Laboratory data

| compound | defect level above the valence band [eV], measured |
|---|---|
| Si (donor, (+/0), substitutional, activation enthalpy, for Ni) | 0.16 |
| SiC (6H, donor, Si site, for V) | 1.4 |
| FeSi2 (ceramic, low-temperature semiconducting phase, acceptor, Fe0.97Mn0.03Si2, high purity, for Mn, 200 to 500 K) | 0.1 |
| SiC (film, 6H, shallow boron acceptor, thermal ionisation energy, for B) | 0.39 |
| Ge (acceptor, for Au, 300 K) | 0.16 |
| GaAs (acceptor, approximate, for Si) | 0.035 |
| Ge (acceptor, first level (Zn-), for Zn) | 0.033 |
| GaAs (for As vacancy-O complex, 5 K) | 0.7 |
| Ge (acceptor, for Cu) | 0.04 |
| Si (acceptor, for Be) | 0.42 |
| Si (donor, assigned to interstitial Co, site assignment unconfirmed, for Co) | 0.31 |
| Ge (for In) | 0.011 |